Measured properties

composition	unit cell (measured)
UGeSe (I4/mmm, powder, UGeTe type)	a = 3.933 Å, c = 16.966 Å
Dy(OH)MoO4 (monoclinic)	a = 5.23 Å, b = 12.39 Å, c = 6.67 Å
Cu3N (Pm-3m, anti-ReO3)	a = 3.817 Å
Ba2FeMoO6 (Fm-3m, 298 K)	a = 8.075 Å
ZrC0.96 (Fm-3m, powder, rock-salt, commercial powder, 1.9 wt% Hf, 0.4 wt% O)	a = 4.693 Å
Ba2Co2Fe12O22 (R-3m, ceramic, Y-type hexaferrite)	a = 5.87 Å, c = 43.54 Å
PrIrGe2 (YIrGe2 type)	a = 4.393 Å, b = 16.17 Å, c = 8.908 Å
RuCl3(NH3)3 (fac isomer)	a = 9.933 Å, b = 6.522 Å, c = 5.475 Å
La0.3Ba0.7TiO3 (Pm-3m, powder, cubic perovskite)	a = 3.968 Å
HgBi2S4 (grumiplucite)	b = 4.06 Å
Na3Sb (P63/mmc, Na3As type)	a = 5.355 Å, c = 9.496 Å
Cs2NaScF6 (cubic, perovskite-related)	a = 8.853 Å
Li2ZnGe (P-3m1, low-temperature β, Li2ZnSi type)	a = 4.326 Å, c = 16.47 Å
RbReO4 (I41/a, scheelite type)	a = 5.805 Å, c = 13.17 Å
Yb2S2O	a = 8.118 Å, b = 6.762 Å, c = 6.74 Å
FeOCl (FeOCl type)	b = 3.3 Å